Measured properties

| formula | core-level binding energy [eV], lab-measured |
|---|---|
| InAs (As 3d, approximate, for As) | 41 |
| Y0.90Ca0.10MnO3 (1s, C 1s at 284.8 eV, for O) | 529.5 |
| ZnO (film, 1s, C 1s at 284.8 eV, for O) | 529.79 |
| FeOOH (amorphous, film, 1s, oxide O2-, for O) | 529.2 |
| Ce (M3, for Ce) | 1186 |
| Li2Si2O5 (amorphous, O 1s, bridging oxygen, glass, for O) | 532.4 |
| PdO (3d5/2, referenced to adventitious C 1s at 284.9 eV, for Pd) | 336.9 |
| Pr (5p3/2, for Pr) | 18.4 |
| Zr (2p3/2, metal beneath native oxide, for Zr, 298 K) | 2221.9 |
| PtO2 (4d5/2, referenced to C 1s = 284.6 eV, for Pt) | 318 |
| KI (2p3/2, charging-corrected, relative to vacuum, for K) | 297.9 |
| Au (3d5/2, for Au) | 2206 |
| TeO2 (film, 1s, for O, 300 K) | 530.2 |
| SiO2 (α-quartz, 2p, for Si) | 103.65 |
| Mn (3p1/2, for Mn) | 47.2 |
| GaN (P63mc, film, wurtzite, 3d, n-type (Si-doped), cleaved a-plane surface, relative to Fermi level, for Ga) | 20.5 |
| Se (powder, Se 3d5/2, for Se) | 55.3 |
| LiNi0.45Co0.15Mn0.4O2 (R-3m, 2p3/2, Mn4+, for Mn) | 642.1 |
| Pt (5p3/2, for Pt) | 51 |
| Sn2S3 (Sn 3d5/2, Sn2+ component, for Sn) | 485.82 |
| Al2Si2O5(OH)4 (kaolinite, 2p, C 1s = 284.4 eV reference, for Al) | 74.1 |
| CaF2 (2p, for Ca) | 347.8 |
| LiNi0.79Co0.1Mn0.1Cr0.01O2 (2p3/2, fitted Cr3+ component, C 1s = 284.6 eV, for Cr) | 575.6 |
| CuFe2O4 (powder, 2p3/2 main peak, Cu2+, fresh calcined catalyst, for Cu) | 934.2 |
| FeS1.1 (S 2p, C 1s = 285 eV reference, for S) | 162.1 |
| In41.81Sn4.71O53.48 (film, In 3d5/2, tin-doped indium oxide, Ar-sputtered surface, for In) | 444.3 |
| Pb (5d3/2, for Pb) | 20.32 |
| In(OH)3 (O 1s, average of database entries, for O) | 531.8 |
| U (6p3/2, for U) | 16.9 |
| SnO2 (O 1s, for O) | 530.6 |
| I (3d5/2, C 1s at 284.5 eV, for I) | 619.3 |
| Cu3BiS3 (wittichenite, 2p3/2, after surface cleaning, for S) | 161.47 |